compound	bond length (experimental) [Å]
Li2SnO3 (C2/c, β, for Sn-O)	2.1
Ni (fcc, for Ni-Ni)	2.5
CaFe2P2 (I4/mmm, ThCr2Si2 type, for Fe-P)	2.2
Zr2Al3 (Fdd2, orthorhombic, shortest of this pair, for Zr-Al)	2.8
YB2C2 (P-42c, tetragonal, for Y-C)	2.7
LiScSiO4 (Pnma, olivine type, T-O(3) bond of tetrahedron, for Si-O)	1.7
Eu1.9Ce0.1Cu0.99Ni0.01O4 (I4/mmm, polycrystal, T', annealed in Ar, oxygen content nominal, for Cu-O)	2
Gd (to 6 neighbours in same close-packed layer, for Gd-Gd, 298 K)	3.6
Mg1.42Fe0.58SiO4 (Pnma, olivine, mean over SiO4 tetrahedron, for Si-O, 297 K)	1.6
NaAlSi3O8 (high albite, mean over T1m tetrahedron, disordered Si/Al, for (Si,Al)-O)	1.6
AgF (for Ag-F)	2.5
K (Im-3m, bcc, for K-K)	4.5